Laboratory data

EuS (Fm-3m, cubic) by measurement -> bulk modulus 56 GPa
RbBr (Fm-3m, NaCl structure) by measurement -> bulk modulus 13.4 GPa
CrMnFeCoNi (fcc, 300 K) by measurement -> bulk modulus 143 GPa
NaCl (from single-crystal elastic constants, 480 K) by measurement -> bulk modulus 23.5 GPa
MgAl2O4 (Fd-3m, spinel, 298 K) by measurement -> bulk modulus 195 GPa
ZnSe by measurement -> bulk modulus 58 GPa
TlCdF3 (Pm-3m, cubic perovskite, adiabatic, from single-crystal elastic constants, 298 K) by measurement -> bulk modulus 59.93 GPa
Pd (Fm-3m, fcc, adiabatic, 293 K) by measurement -> bulk modulus 189 GPa
NiFe2O4 by measurement -> bulk modulus 198.2 GPa
Ti3AlCN by measurement -> bulk modulus 219 GPa
Ag0.9267Mg0.0733 by measurement -> bulk modulus 99.4 GPa
B4C (ceramic) by measurement -> bulk modulus 233.4 GPa
TaSb2 (monoclinic, third-order Birch-Murnaghan fit) by measurement -> bulk modulus 131.2 GPa
AgF (8-coordinate, high-pressure phase) by measurement -> bulk modulus 110 GPa
Lu by measurement -> bulk modulus 50 GPa
CaAl2Si2O8 (P-1, anorthite P-1, isothermal, K' fixed at 4, Al-Si order parameter 0.78) by measurement -> bulk modulus 79.8 GPa
ZnS (F-43m, sphalerite) by measurement -> bulk modulus 75.2 GPa
CaF2 (polycrystal, cubic, polycrystal average from single-crystal data, 293 K) by measurement -> bulk modulus 88 GPa
AlAs (F-43m, zincblende) by measurement -> bulk modulus 74 GPa
LiF (Fm-3m, rock salt) by measurement -> bulk modulus 73 GPa
TiO2 (rutile, adiabatic) by measurement -> bulk modulus 211.5 GPa
Cd (isothermal, 298 K) by measurement -> bulk modulus 46.7 GPa
Cd (hexagonal, Reuss value from single-crystal elastic constants, 300 K) by measurement -> bulk modulus 48.8 GPa
Ag (isotropic) by measurement -> bulk modulus 103 GPa
Si by measurement -> bulk modulus 97.7 GPa
C70 (fcc, 365 K) by measurement -> bulk modulus 7.9 GPa
CaSiO3 (Pm-3m, cubic perovskite, extrapolated to zero pressure, with K' = 4.8) by measurement -> bulk modulus 232 GPa
Th (298 K) by measurement -> bulk modulus 53.94 GPa
H2O (ice, hexagonal, adiabatic, Voigt-Reuss-Hill average, 257 K) by measurement -> bulk modulus 8.72 GPa
CsI (Pm-3m, B2 (CsCl type), 296 K) by measurement -> bulk modulus 11.91 GPa
CaTiO3 (perovskite, adiabatic) by measurement -> bulk modulus 177 GPa
BN (F-43m, zincblende) by measurement -> bulk modulus 382 GPa